Measurements on Al2O3 (α, Ti-doped, extrinsic) yield an activation energy of ionic conduction of 3.8 eV.
By experiment, one obtains for KCl (intrinsic) an activation energy of ionic conduction of 2.1 eV.
Measurements on KNO3 (below 130 C transition, along c, 363 to 403 K) yield an activation energy of ionic conduction of 0.8 eV.
By experiment, one obtains for Y0.05Mo0.05Er0.10Bi0.80O1.575 (Fm-3m, ceramic, cubic fluorite, low-temperature range, for O, 723 to 873 K) an activation energy of ionic conduction of 0.99 eV.
Measurements on Y0.05Mo0.05Er0.20Bi0.70O1.575 (Fm-3m, ceramic, cubic fluorite, high-temperature range, for O, 873 to 1073 K) yield an activation energy of ionic conduction of 0.61 eV.
Measurements on H2Sb4O11(H2O)3 (protonic conduction, ion-exchanged material, for H) yield an activation energy of ionic conduction of 0.42 eV.
By experiment, one obtains for LiBr (Fm-3m, NaCl structure, 623 to 773 K) an activation energy of ionic conduction of 1.2 eV.
Measurements on Na1.14K0.86CoP2O7 (for Na, 633 to 753 K) yield an activation energy of ionic conduction of 1.3 eV.